Measured properties

As measured, BaAu3.16Ge0.84 (I4/mmm, ThCr2Si2 type) is found to have a unit cell of a = 4.65 Å, c = 10.56 Å.
Pr5Ni6In11 (Pr5Ni6In11 type) was studied experimentally, and its unit cell equals a = 14.579 Å, b = 14.579 Å, c = 4.4 Å.
(NH4)2KGaF6 (Fm-3m, cubic Fm-3m) was studied experimentally, and its unit cell equals a = 8.866 Å.
(SnSe)1.143VSe2 (film, misfit layer) was studied experimentally, and its unit cell equals c = 12.03 Å.
Fe2(PO4)(OH) (P-31m, satterlyite) was studied experimentally, and its unit cell equals a = 11.361 Å, c = 5.041 Å.
As measured, Ti3AlC2 (MAX phase) is found to have a unit cell of a = 3.07 Å, c = 18.57 Å.
As measured, Ca(OH)2 (powder, hexagonal, phase in biochar gasified at 700 C) is found to have a unit cell of a = 3.593 Å, c = 4.918 Å.
As measured, CsReO4 (orthorhombic) is found to have a unit cell of a = 5.74 Å, b = 5.97 Å, c = 14.24 Å.
As measured, Rb2CrO4 (orthorhombic) is found to have a unit cell of a = 8.001 Å, b = 10.722 Å.
Au3LiNa2 (P63/mmc, ordered MgZn2 type) was studied experimentally, and its unit cell equals a = 5.53 Å, c = 8.674 Å.
Si40P6I6.5 (clathrate-I) was studied experimentally, and its unit cell equals a = 10.129 Å.
Ca5(PO4)3F (fluorapatite) was studied experimentally, and its unit cell equals a = 9.382 Å, c = 6.88 Å.
As measured, LaB3O6 is found to have a unit cell of a = 7.956 Å, b = 8.161 Å, c = 6.499 Å.
As measured, Ho10Ni9In20 (P4/nmm) is found to have a unit cell of a = 13.286 Å, c = 9.083 Å.
As measured, P4S3 (powder, orthorhombic) is found to have a unit cell of c = 13.671 Å.
ScFeZn9O12 (R-3m, (1,9)-type) was studied experimentally, and its unit cell equals a = 3.263 Å, c = 88.51 Å.